La2O3 by measurement -> unit cell a = 3.938 Å
Ba6.2Si46 (Pm-3n, type-I clathrate, 298 K) by measurement -> unit cell a = 10.262 Å